Laboratory data

Fe0.91O (Curie-Weiss fit, 970-1500 K) | lab-measured | Curie-Weiss temperature -100 K
SrRuO3 (perovskite) | lab-measured | Curie-Weiss temperature 161 K
Cu0.9927Mn0.0073 (annealed, quenched-melt ingot) | lab-measured | Curie-Weiss temperature 1.3 K
EuC6 (fit above 40 K) | lab-measured | Curie-Weiss temperature 1.3 K
Pb0.923Mn0.077Se (Curie-Weiss fit with diamagnetic host term) | lab-measured | Curie-Weiss temperature -4.4 K
MnTe2 (Pa-3, pyrite, C2) | lab-measured | Curie-Weiss temperature -472 K
V5S6 (Curie-Weiss fit with temperature-independent term) | lab-measured | Curie-Weiss temperature 4 K
Ni (paramagnetic Curie temperature, extrapolated from above Tc) | lab-measured | Curie-Weiss temperature 650 K
UBe13 (Curie-Weiss fit above about 120 K) | lab-measured | Curie-Weiss temperature -53 K
USb (Fm-3m, NaCl type) | lab-measured | Curie-Weiss temperature 95 K
MnTe (HEX) | lab-measured | Curie-Weiss temperature -690 K
Tb (along c) | lab-measured | Curie-Weiss temperature 195 K
MnF2 (body-centred tetragonal magnetic ion lattice) | lab-measured | Curie-Weiss temperature -82 K
MnO2 (very approximate, Curie-Weiss law poorly obeyed) | lab-measured | Curie-Weiss temperature -1000 K
VI2 (black) | lab-measured | Curie-Weiss temperature -140 K
MnSe (α) | lab-measured | Curie-Weiss temperature -361 K
EuRu4P12 (Im-3, filled skutterudite) | lab-measured | Curie-Weiss temperature 18 K
Au0.966Co0.034 | lab-measured | Curie-Weiss temperature -87 K
CsO2 (I4/mmm, CaC2 type, room-temperature phase) | lab-measured | Curie-Weiss temperature -7 K
Ce2Sn5 (along c) | lab-measured | Curie-Weiss temperature -160 K
Ni(OH)2 (Curie-Weiss fit 90-300 K) | lab-measured | Curie-Weiss temperature 36 K
Rb2CrCl4 | lab-measured | Curie-Weiss temperature 92 K
NiF2 (P42/mnm, rutile) | lab-measured | Curie-Weiss temperature -128 K
Cr7S8 (fitted over 475-575 K) | lab-measured | Curie-Weiss temperature -1338 K